Measured properties

MnF2 (F 1s, for F) | lab-measured | core-level binding energy 685.5 eV
CuIn(Se0.5S0.5)2 (film, 3d5/2, for Se) | lab-measured | core-level binding energy 53.9 eV
Ba0.9Ca0.1Mn0.7Cu0.3O3 (Cu 2p3/2, deconvoluted Cu(II) weak-interaction component, nominal composition, for Cu) | lab-measured | core-level binding energy 934.9 eV
Rb (N3, for Rb) | lab-measured | core-level binding energy 14 eV
Lu (4d5/2, for Lu) | lab-measured | core-level binding energy 196.3 eV
YBa2Cu3O7 (O 1s, lower-energy peak of two, oxygen-deficient sample, for O) | lab-measured | core-level binding energy 528.5 eV
BN (N 1s, C 1s = 284.6 eV, in Ti+BN heated at 1400 °C, for N) | lab-measured | core-level binding energy 398.1 eV
SrMnO3 (P63/mmc, powder, hexagonal, 2p1/2, Mn4+ component, for Mn) | lab-measured | core-level binding energy 654.6 eV